Measured properties

Task: give the experimental result for NaCl (Fm-3m, halite).
Answer: microindentation hardness 35 kgf/mm²

Q: What microindentation hardness has been measured for NbB2 (hexagonal)?
A: 2600 kgf/mm².

Task: give the experimental result for V (polycrystal, iodide-refined from carbothermal metal).
Answer: microindentation hardness 72 kgf/mm²

Q: What microindentation hardness has been measured for TiC (polycrystal, 100 g load, pyrolytic deposit, composition TiC0.93-0.95N0.01-0.02)?
A: 3480 kgf/mm².

Task: give the experimental result for NbSi2 (50 g load).
Answer: microindentation hardness 1082 kgf/mm²

Q: What microindentation hardness has been measured for Y2O3 (film, evaporated deposit, deposited at 120 C, grain size 3.2 um, 298 K)?
A: 384 kgf/mm².

Task: give the experimental result for SiC (6H, average over anisotropy, 300 K).
Answer: microindentation hardness 3720 kgf/mm²

Q: What microindentation hardness has been measured for La5Si3?
A: 592 kgf/mm².